Values from experiment

composition	linear thermal expansion coefficient (experimental) [10⁻⁶/K]
B4C (298 to 2273 K)	6.5
NbC	7.7
CaF2 (293 K)	20
Ti	9
SrV0.7Nb0.3O3 (oxygen-nonstoichiometric (3-delta), in 10% H2-N2, 373 to 1223 K)	13
Al2O3 (R-3c, α (sapphire), along 60° to c, 298 to 1073 K)	8.4
CaMgSi2O6 (diopside, d100 spacing, along a*, 297 to 1273 K)	6.1
Al2O3 (R-3c, corundum, ruby, about 0.05 wt% Cr2O3, along c, 298 K)	6.7
Rb (bcc, mean value, mostly over 0-100 C)	90
Ti5Si3 (hexagonal, along c)	16
Zn(CN)2 (interpenetrated diamondoid, cubic)	-17
CuI (80 K)	12
Nb	6.9
SiC (ceramic, 98% SiC with free Si, 293 to 1273 K)	4
Zn(PO3)2 (amorphous)	5.8
WC (hexagonal, 293 to 2073 K)	5.2
Mo (design value, probably elevated)	5.6
NH4H2AsO4 (KH2PO4 type, along a, 293 K)	28
ZrB2 (hexagonal)	5.9
Sn (173 K)	18
NaCrSi2O6 (ureyite, along b, 297 to 873 K)	9.5
Al2O3(H2O)3 (α, along perpendicular to (100), 298 to 373 K)	13
ZrO2 (ceramic, cubic)	10
SiO2 (polycrystal, crystalline, not fused, 293 K)	10
Mg2SiO4 (olivine, mean over high-temperature range, along b)	15
Mg (900 K)	38
C (graphite, highly oriented pyrolytic graphite, along c, 293 K)	26
Tm (in the basal plane, 600 K)	12
Ti (123 K)	5
Al2TiO5 (along b)	20
B4C (ceramic, hot pressed, porosity <5%, 296 K)	5.5
MgF2 (298 to 923 K)	13